composition	magnetic order (experimental)
PuF3 (LaF3 type)	antiferromagnetic
Fe2CrAl (Pm-3m, polycrystal, B2, arc-melted, chemically disordered)	ferromagnetic
Pr0.5Sr0.5MnO3 (polycrystal, cooled in air, 4.2 K)	antiferromagnetic
Fe3Pt (atomically ordered)	ferromagnetic
Li0.43Ni0.57O (rhombohedral, partially ordered Li and Ni)	ferrimagnetic
YbCuGe (hexagonal)	antiferromagnetic
TlFeS2 (monoclinic)	antiferromagnetic
Fe2O3 (α, weak ferromagnetism just below Néel temperature)	antiferromagnetic